Reported measurements

By experiment, one obtains for Be3Al2Si6O18 (at 589 nm, beryl, minimum alkali content, along c) a refractive index of 1.564.
By experiment, one obtains for Zn2GeO4 (at 589 nm, middle principal value) a refractive index of 1.769.
By experiment, one obtains for (NH4)2Mn(SO4)2(H2O)6 (at 589.3 nm, least principal value, 298 K) a refractive index of 1.4801.
By experiment, one obtains for MnTiO3 (R-3, at 589 nm, pyrophanite, along c) a refractive index of 2.21.
By experiment, one obtains for TeO2 (at 671 nm, tellurite, orthorhombic) a refractive index of 2.18.
By experiment, one obtains for AlAs (near the band gap, on its long-wavelength side, 300 K) a refractive index of 3.1.
By experiment, one obtains for LiAlSi4O10 (at 589 nm, petalite, monoclinic, middle principal value) a refractive index of 1.51.
By experiment, one obtains for NaHCO3(H3BO3)(H2O)2 (C2, at 589 nm, qilianshanite, middle principal value) a refractive index of 1.459.
Measurements on Ca5(PO4)3F (at 589 nm, fluorapatite, hexagonal) yield a refractive index of 1.634.
Measurements on TiN (at 632.8 nm) yield a refractive index of 1.39.
Measurements on GaN (P63mc, at 1550 nm, wurtzite) yield a refractive index of 2.3.
By experiment, one obtains for CeO2 (film, sol-gel coating) a refractive index of 2.11.
Measurements on TiO2 (P42/mnm, at 1530 nm, rutile, fully oxidized, along c) yield a refractive index of 2.709.
By experiment, one obtains for Na0.2Ca0.8Al1.8Si2.2O8 (at 589 nm, low-temperature plagioclase (bytownite), middle principal value) a refractive index of 1.574.
Measurements on CaSO4 (P6222, at 589 nm, γ (soluble anhydrite), along c) yield a refractive index of 1.546.
Measurements on NaCa3(UO2)(CO3)3(SO4)F(H2O)10 (Cmmm, at 589 nm, schröckingerite, natural, Argentina, least principal value) yield a refractive index of 1.492.
Measurements on Ge (at 5000 nm) yield a refractive index of 4.02.
By experiment, one obtains for SiO2 (amorphous, quartz amorphised by fast neutrons, 1.5e20 per cm2) a refractive index of 1.467.
Measurements on NaAlSi3O8 (P-1, at 589 nm, low albite, natural, Tiburon, least principal value) yield a refractive index of 1.529.
Measurements on BeAl2O4 (chrysoberyl, natural mineral) yield a refractive index of 1.748.
Measurements on Ag (at 200 nm, 298 K) yield a refractive index of 1.079.
Measurements on BP (at 454.5 nm, 298 K) yield a refractive index of 3.34.
Measurements on CaAl2Si6O16(H2O)4 (at 589 nm, yugawaralite, other Yugawara sample, optically negative, least principal value) yield a refractive index of 1.493.
Measurements on Al2(PO4)F2(OH)(H2O)7 (Fddd, at 589 nm, fluellite, natural, Hagendorf, least principal value) yield a refractive index of 1.49.